composition & method & unit cell \\
\hline
Cu2SiS3 (wurtzite, high-temperature allotrope) & experiment & a = 3.68 Å \\
Ba2NaNb5O15 (orthorhombic) & experiment & a = 17.61 Å, b = 17.61 Å \\
(Ce0.4Ca0.35Sr0.25)4(Ce0.86Ca0.14)6(SiO4)6(O0.5F0.38)2 (P63/m, apatite) & experiment & a = 9.64 Å, c = 7.08 Å \\
Zn2Hg2SF6 (cubic) & experiment & a = 10.78 Å \\
Pb4(S2O3)O2(OH)2 (sidpietersite, triclinic) & experiment & c = 11.21 Å \\
RbN3 (I4/mcm, I, tetragonal, 298 K) & experiment & a = 6.36 Å \\
HfC (Fm-3m, B1 (NaCl), MC_x) & experiment & a = 4.64 Å \\
Y3Al5O12 (cubic (YAG)) & experiment & a = 12 Å \\
Y5Ba8Cu13O28 (oxygen content 28-δ) & experiment & a = 3.82 Å, b = 3.9 Å, c = 50.46 Å \\
CeSi (FeB type) & experiment & a = 8.3 Å, b = 3.97 Å, c = 5.96 Å \\
Mg(ReO4)2(H2O)4 & experiment & a = 7.69 Å, b = 7.03 Å, c = 6.47 Å \\
Eu4B4O11F2 (powder, Gd4B4O11F2 type) & experiment & a = 13.68 Å, b = 4.65 Å, c = 13.77 Å \\